- Nb3Ge (approximate, highest observed): superconducting temperature (measured) 23 K
- NbTi: superconducting temperature (measured) 9.5 K
- LaMo6Se8 (Chevrel phase): superconducting temperature (measured) 11.4 K
- SmO0.65F0.35FeAs: superconducting temperature (measured) 52 K
- Mo3Os: superconducting temperature (measured) 12.7 K
- Tl0.6Pb0.2Bi0.2Sr1.7Ba0.3Ca2Cu3O9 (P4/mmm, ceramic, Tl-1223, zero resistance, as-synthesized, approximate): superconducting temperature (measured) 113 K
- FeSe (P4/nmm, β, PbO structure, slight Fe excess): superconducting temperature (measured) 8.5 K
- (Cu0.5C0.5)Ba2Ca2Cu3O9 (P4/mmm, maximum Tc): superconducting temperature (measured) 118 K
- Er(Co0.37Rh0.63)4B4 (P42/nmc): superconducting temperature (measured) 0.3 K
- NbC0.97 (Fm-3m, NaCl structure, approximate value): superconducting temperature (measured) 11 K
- Nb3Sn (β, sample with a = 5.2886 A): superconducting temperature (measured) 17.5 K
- Sc0.217Zr0.217Nb0.217Rh0.175Pd0.175 (Pm-3m, CsCl-type): superconducting temperature (measured) 9.3 K
- Ti0.51Zr0.30Nb0.19 (cast and deformed): superconducting temperature (measured) 7.3 K
- KTb2Fe4As4O2 (I4/mmm, 12442): superconducting temperature (measured) 37 K
- Nd2Ba4Cu7O15 (Cmmm, 247, maximum Tc; O15-delta): superconducting temperature (measured) 40 K
- PdTe (P63/mmc, B8_1): superconducting temperature (measured) 3.85 K
- La0.48Y0.52 (R-3m, α-Sm type): superconducting temperature (measured) 1 K
- Os (hexagonal): superconducting temperature (measured) 0.71 K
- Mo3Os (Pm-3n, A15, order parameter 0.79, quenched from 1950 °C): superconducting temperature (measured) 11.4 K
- Al (fcc): superconducting temperature (measured) 1.17 K
- YBa2Cu4O8 (124): superconducting temperature (measured) 80 K
- Ca12Al14O32 (film, 1.6e+21 carriers per cm³, C12A7 electride): superconducting temperature (measured) 0.16 K
- (Gd0.667Ce0.333)4(La0.334Ba0.333Sr0.333)4Cu6O18.8 (ceramic, magnetic onset, annealed in high-pressure oxygen): superconducting temperature (measured) 38 K
- Y0.8Pr0.2Ba2Cu3O7 (excess oxygen): superconducting temperature (measured) 73 K
- YBa2Cu3O7 (film, onset, on buffered NiW tape, 0.8 K transition width): superconducting temperature (measured) 89.5 K
- YBa2Cu3O7 (nominally fully oxygenated): superconducting temperature (measured) 93 K
- Mo27Re25Ru34Pd6Pt9C40 (fcc): superconducting temperature (measured) 2.3 K
- PbMo6S8 (Chevrel): superconducting temperature (measured) 15.2 K
- YBa2Cu3O7 (Y-123, optimum value): superconducting temperature (measured) 92 K
- SmFeAsO0.8H0.2 (1111-type): superconducting temperature (measured) 55 K
- La1.85Sr0.15CuO4 (optimally doped): superconducting temperature (measured) 38 K
- Pb2Sr2Y0.5Ca0.5Cu3O8 (onset): superconducting temperature (measured) 72 K